Measured properties

As measured, In2O3 (Ia-3, bixbyite, to Rh2O3-II type, above 1700 K) is found to have a transition pressure of 7 GPa.
As measured, Se (monoclinic, to Se-III) is found to have a transition pressure of 12 GPa.
C (film, tetralayer graphene, to h-diamane (sp3), exfoliated four-layer film, onset on compression, 298 K) was studied experimentally, and its transition pressure equals 27 GPa.
As measured, TmTe (Fm-3m, NaCl-type, to tetragonal phase) is found to have a transition pressure of 8 GPa.
Ge (Imma, to simple hexagonal, on pressure increase, approximate, 298 K) was studied experimentally, and its transition pressure equals 85 GPa.
MgSiO3 (R-3, ilmenite, to perovskite, at 760 C, 1033 K) was studied experimentally, and its transition pressure equals 24 GPa.
As measured, TiO2 (P42/mnm, rutile, to high-pressure phase I (considered fluorite structure), shock compression, along [100]) is found to have a transition pressure of 14 GPa.
As measured, FeTiO3 (ilmenite, to perovskite, 1023 K) is found to have a transition pressure of 16 GPa.
K (Fm-3m, cF4 (Cu type), to tI19.2 incommensurate host-guest structure, 298 K) was studied experimentally, and its transition pressure equals 23 GPa.
SrO (Fm-3m, rock-salt (B1), to CsCl-type (B2) structure) was studied experimentally, and its transition pressure equals 36 GPa.
As measured, Tb4O7 (fluorite cubic, to probably cotunnite-type orthorhombic, approximate) is found to have a transition pressure of 27 GPa.
As measured, NaCoF3 (perovskite, to post-perovskite (CaIrO3-type), 1273 K) is found to have a transition pressure of 16 GPa.
As measured, P (black, reversible, 298 K) is found to have a transition pressure of 4.9 GPa.
As measured, HgO (Pnma, orthorhombic, to tetragonal I4/mmm HgO-II) is found to have a transition pressure of 14 GPa.
As measured, KCN (II, to III, 423 K) is found to have a transition pressure of 2.1 GPa.
NH4NO3 (II, to phase IV, 338.5 K) was studied experimentally, and its transition pressure equals 0.098 GPa.
AlN (P63mc, wurtzite, to NaCl structure, onset, complete at 20 GPa, possibly no pressure medium) was studied experimentally, and its transition pressure equals 14 GPa.
As measured, Sc (hcp, to tP4 (beta-Np type)) is found to have a transition pressure of 20 GPa.
KCl (Fm-3m, NaCl type, to CsCl type) was studied experimentally, and its transition pressure equals 1.9 GPa.
As measured, ZrSiO4 (I41/amd, zircon, to reidite, onset on compression, 298 K) is found to have a transition pressure of 20 GPa.
As measured, KHSO4 (III, to phase IV, 370.7 K) is found to have a transition pressure of 0.39 GPa.
NaBH4 (Fm-3m, cubic, to ordered tetragonal structure, approximate, 298 K) was studied experimentally, and its transition pressure equals 6 GPa.
As measured, Ba (calibration fixed point) is found to have a transition pressure of 5.5 GPa.
Pb3MgNb2O9 (Pm-3m, cubic perovskite) was studied experimentally, and its transition pressure equals 4.5 GPa.